Measured properties

Experiment gives Nb3Ge a superconducting temperature of 22 K.